Experimental results

formula & method & effective paramagnetic moment [μB] \\
\hline
MnAu (β, for Mn) & experiment & 3.9 \\
Ni (bulk, well above Curie temperature, for Ni) & experiment & 1.73 \\
Fe(SO4)(OH)(H2O)5 (fibroferrite, single-temperature value near room temperature, lowered by antiferromagnetic coupling, for Fe) & experiment & 3.72 \\
Co2TiO4 (spinel, for Co) & experiment & 4.7 \\